Experimental results

formula	defect level above the valence band (experimental) [meV]
CdTe (acceptor complex, approximate, from shift of donor-acceptor pair band, for As-D complex, 1.8 K)	71
ZnO (deep acceptor, for Na)	600
SiC (F-43m, zincblende, acceptor, impurity activation energy, for Al)	275
GaAs (acceptor, shallowest reported, for C, 300 K)	28